Measured properties

CaMg(CO3)2 (R-3, dolomite, specific gravity) | lab-measured | density 2.9 g/cm³
HgGa2Se4 (I-4, defect chalcopyrite) | lab-measured | density 6.2 g/cm³
K2FeCl5(H2O) (erythrosiderite) | lab-measured | density 2.4 g/cm³
Si3N4 (ceramic, hot-pressed, zero porosity) | lab-measured | density 3.2 g/cm³
Cs2Fe(SO4)2(H2O)6 | lab-measured | density 2.8 g/cm³
LiTaO3 (trigonal, 293 K) | lab-measured | density 7.5 g/cm³
Na2(UO2)2V2O8(H2O)6 (strelkinite, calculated from X-ray cell) | lab-measured | density 4.2 g/cm³
Li2BaSiSe4 (tetragonal, calculated from X-ray cell) | lab-measured | density 4.2 g/cm³
Be3Al2Si6O18 (beryl) | lab-measured | density 2.8 g/cm³
MgHPO4(H2O)3 (orthorhombic) | lab-measured | density 2.1 g/cm³
Fe3N | lab-measured | density 7.4 g/cm³
Ba3Fe26O41 (Z-type, X-ray density) | lab-measured | density 5.3 g/cm³
(NH4)3Dy(SO3)3(H2O) (β) | lab-measured | density 2.6 g/cm³
Cr3C2 (Pnma, orthorhombic D5_10 type) | lab-measured | density 6.7 g/cm³
F2 (α) | lab-measured | density 2 g/cm³
Li2PbGeS4 (tetragonal, calculated from X-ray cell, 173 K) | lab-measured | density 4.2 g/cm³
KH2PO4 (at 273 or 293 K) | lab-measured | density 2.3 g/cm³
RbMnCl3(H2O)2 (P-1, β) | lab-measured | density 2.6 g/cm³
Zn2(AsO4)(OH) (adamite, natural mineral) | lab-measured | density 4.3 g/cm³
Cu (Fm-3m, polycrystal, fcc, oxygen-free copper, 293 K) | lab-measured | density 8.9 g/cm³
ReSi (P213, FeSi type (B20)) | lab-measured | density 13 g/cm³
FeCO3 (siderite) | lab-measured | density 4 g/cm³
CaHPO4(H2O)2 (brushite) | lab-measured | density 2.3 g/cm³
K(Co(NH3)2(NO2)4) (orthorhombic, 288 K) | lab-measured | density 2.1 g/cm³
Bi2O3 (P21/c, α) | lab-measured | density 9.4 g/cm³
CoI2 (P-3m1, α) | lab-measured | density 5.7 g/cm³
Na2Fe(CN)5NO(H2O)2 (298 K) | lab-measured | density 1.7 g/cm³
Mg3P2 (cubic) | lab-measured | density 2.1 g/cm³
Cu9Al4 (γ) | lab-measured | density 6.7 g/cm³
Pt (Fm-3m, fcc, 293 K) | lab-measured | density 21 g/cm³
PbFe12O19 (hexagonal ferrite) | lab-measured | density 5.6 g/cm³
LaNa(MoO4)2 (I41/a, scheelite) | lab-measured | density 4.8 g/cm³